Task: give the experimental result for Pd (fcc).
Answer: linear thermal expansion coefficient 11 10⁻⁶/K

Task: give the experimental result for Al2O3 (ceramic, 99.5% alumina, 298 to 1273 K).
Answer: linear thermal expansion coefficient 8.3 10⁻⁶/K

Task: give the experimental result for LiB3O5 (along c, 573 K).
Answer: linear thermal expansion coefficient -54 10⁻⁶/K

Task: give the experimental result for TiB2 (along a, 1000 to 2300 K).
Answer: linear thermal expansion coefficient 8 10⁻⁶/K

Task: give the experimental result for TiO2 (P42/mnm, ceramic, rutile, guideline value, technical ceramic, 293 to 1273 K).
Answer: linear thermal expansion coefficient 7.3 10⁻⁶/K

Q: What linear thermal expansion coefficient has been measured for MgCO3 (R-3c, calcite)?
A: 11 10⁻⁶/K.

Task: give the experimental result for KH2PO4 (I-42d, in the basal plane).
Answer: linear thermal expansion coefficient 22 10⁻⁶/K

Task: give the experimental result for Si3N4 (amorphous, film, stoichiometric film).
Answer: linear thermal expansion coefficient 2.3 10⁻⁶/K

Task: give the experimental result for Gd (polycrystal, 273 to 373 K).
Answer: linear thermal expansion coefficient 4 10⁻⁶/K

Task: give the experimental result for Gd3Ga5O12 (Ia-3d, garnet, 300 K).
Answer: linear thermal expansion coefficient 9.5 10⁻⁶/K

Task: give the experimental result for Zr (compact ductile metal, 293 K).
Answer: linear thermal expansion coefficient 6.3 10⁻⁶/K

Task: give the experimental result for VC (fcc).
Answer: linear thermal expansion coefficient 7.2 10⁻⁶/K

Task: give the experimental result for U (α, 293 K).
Answer: linear thermal expansion coefficient 14 10⁻⁶/K

Q: What linear thermal expansion coefficient has been measured for YVO4 (I41/amd, zircon, along c, 293 to 1293 K)?
A: 10 10⁻⁶/K.

Q: What linear thermal expansion coefficient has been measured for BN (hexagonal, pyrolytic (CVD), turbostratic, in the basal plane, 298 K)?
A: 1.2 10⁻⁶/K.

Task: give the experimental result for Ga2O3 (β, along [100], 1200 K).
Answer: linear thermal expansion coefficient 2.8 10⁻⁶/K

Task: give the experimental result for Li (Im-3m, bcc).
Answer: linear thermal expansion coefficient 47 10⁻⁶/K

Task: give the experimental result for Sn (β, 298 K).
Answer: linear thermal expansion coefficient 21 10⁻⁶/K

Task: give the experimental result for Ag (273 to 373 K).
Answer: linear thermal expansion coefficient 20 10⁻⁶/K

Q: What linear thermal expansion coefficient has been measured for NaH3(SeO3)2 (monoclinic, along b, 213 K)?
A: 72 10⁻⁶/K.

Q: What linear thermal expansion coefficient has been measured for SiO2 (quartz, along c)?
A: 8 10⁻⁶/K.

Q: What linear thermal expansion coefficient has been measured for Pt (commercially pure, 298 K)?
A: 9.1 10⁻⁶/K.

Task: give the experimental result for Nb5Si3.
Answer: linear thermal expansion coefficient 6.1 10⁻⁶/K

Q: What linear thermal expansion coefficient has been measured for SiO2 (amorphous, sintered fused silica ceramic, slightly porous, 298 to 1073 K)?
A: 0.54 10⁻⁶/K.

Q: What linear thermal expansion coefficient has been measured for ZrC (298 K)?
A: 7.3 10⁻⁶/K.

Task: give the experimental result for LaAlO3 (rhombohedral perovskite, along [001], 300 K).
Answer: linear thermal expansion coefficient 6.4 10⁻⁶/K

Q: What linear thermal expansion coefficient has been measured for VB2 (P6/mmm, AlB2 type)?
A: 7.5 10⁻⁶/K.

Q: What linear thermal expansion coefficient has been measured for Ar (solid, temperature approximate, close to 20 K, 20 K)?
A: 185 10⁻⁶/K.

Q: What linear thermal expansion coefficient has been measured for La0.6Sr0.4Co0.2Fe0.8O3 (ceramic, oxygen-deficient (3-delta), 698 to 1273 K)?
A: 24 10⁻⁶/K.

Q: What linear thermal expansion coefficient has been measured for Y (P63/mmc, hcp, average over directions)?
A: 12 10⁻⁶/K.

Task: give the experimental result for TiC (mean value).
Answer: linear thermal expansion coefficient 7.4 10⁻⁶/K

Q: What linear thermal expansion coefficient has been measured for La2CuO4 (mean value, 293 to 1273 K)?
A: 14 10⁻⁶/K.